- Na3Mg(CO3)2Cl (Fd-3, northupite): unit cell (measured) a = 14.01 Å
- Sr(Co0.5Re0.5)O3 (tetragonal perovskite): unit cell (measured) a = 7.88 Å, c = 7.98 Å
- LaOF (powder, cubic, phase in 50% SrO/LaF3 catalyst): unit cell (measured) a = 5.76 Å
- ZrC (face-centred cubic): unit cell (measured) a = 4.7 Å